Experiment gives Zn (373 K) a thermal conductivity of 110 W/(m K).

Experiment gives Al2O3 (sapphire, bulk substrate) a thermal conductivity of 46 W/(m K).

Experiment gives Pd (fcc, 293 K) a thermal conductivity of 71 W/(m K).

Experiments find that W (200 K) has a thermal conductivity of 180 W/(m K).

Experiment gives Fe (473 K) a thermal conductivity of 66 W/(m K).

Experiment gives Si0.85H0.15 (amorphous, film, hydrogenated, sputtered, 0.2-1.5 um thick, 300 K) a thermal conductivity of 1.5 W/(m K).

Experiment gives C (Fd-3m, diamond, type I, 400 K) a thermal conductivity of 650 W/(m K).

Experiments find that Li (solid at the melting point, 454 K) has a thermal conductivity of 71 W/(m K).